Values from experiment

Experiment gives Te (trigonal, along c, 293 to 373 K) a linear thermal expansion coefficient of -1.6 10⁻⁶/K.
Experiments find that PuO2 (Fm-3m, fluorite, 293 to 1200 K) has a linear thermal expansion coefficient of 12 10⁻⁶/K.
Experiments find that BN (hexagonal, along c) has a linear thermal expansion coefficient of 42 10⁻⁶/K.
Experiments find that MgAl2O4 (spinel, 298 K) has a linear thermal expansion coefficient of 7.8 10⁻⁶/K.
Experiment gives CsI (300 K) a linear thermal expansion coefficient of 48 10⁻⁶/K.
Experiment gives Dy (P63/mmc, powder, hcp, average over axes, from lattice constants, 190 to 302 K) a linear thermal expansion coefficient of 9 10⁻⁶/K.
Experiments find that BeO (ceramic, 99.5% BeO, 298 to 473 K) has a linear thermal expansion coefficient of 5.7 10⁻⁶/K.
Experiment gives AlN (298 to 1623 K) a linear thermal expansion coefficient of 6.1 10⁻⁶/K.